| composition | unit cell, measured |
|---|---|
| AuPb2 (I4/mcm, C16) | a = 7.338 Å, c = 5.658 Å |
| PbSeO4 (monazite type) | a = 7.154 Å, b = 7.407 Å, c = 6.954 Å |
| NaZn13 (powder) | a = 12.284 Å |
| RuSe2 (Pa-3, pyrite) | a = 5.934 Å |
| TiBr3 (hexagonal axes of rhombohedral cell) | a = 6.456 Å, c = 18.69 Å |
| Cu7.5GeS5.5I0.5 (cubic) | a = 9.96 Å |
| Mg1.28Fe0.72SiO4 (olivine) | a = 4.784 Å, b = 10.318 Å, c = 6.027 Å |
| AlOOH (diaspore) | a = 4.4 Å, b = 9.43 Å, c = 2.84 Å |
| Mn2(OH)B2O4(OH) (sussexite) | a = 12.77 Å, b = 10.7 Å, c = 3.25 Å |
| Th7Rh3 (P63mc, D10_2) | c = 6.29 Å |
| Na2Si2O5 (orthorhombic high-temperature form) | a = 6.428 Å, b = 15.45 Å, c = 4.909 Å |
| NaNdSiO4 (orthorhombic, Pna21) | a = 20 Å, b = 9.28 Å, c = 5.45 Å |
| InFeMnO4 (R-3m, (1,1)-type) | c = 26.4 Å |
| YAlO3 (GdFeO3-type orthorhombic perovskite, 298 K) | a = 5.18 Å, b = 5.33 Å, c = 7.375 Å |
| V2GaC (P63/mmc) | a = 2.93 Å, c = 12.84 Å |
| Cu (Fm-3m, fcc, 298 K) | a = 3.6 Å |
| Be (hexagonal, two atoms per cell, X-ray value from 1930s, angstrom probably kX unit) | a = 2.281 Å |
| LuSi2 (P6/mmm, AlB2 type, nominal composition, probably Si-deficient, along a) | a = 3.745 Å |
| MnHo4S7 (monoclinic, Y5S7 type) | a = 12.637 Å, b = 3.786 Å, c = 11.436 Å |
| P4Se3 (orthorhombic, Pmnb setting) | a = 9.739 Å, b = 11.797 Å, c = 26.27 Å |
| Cu2CoSiSe4 (orthorhombic) | a = 5.568 Å, b = 5.501 Å, c = 5.398 Å |
| Rb2TcI6 (Fm-3m, K2PtCl6 type) | a = 11.301 Å |
| IrGe1.5Se1.5 (skutterudite) | a = 8.559 Å |
| TlErSe2 (R-3m, α-NaFeO2 type) | a = 4.17 Å, c = 23.2 Å |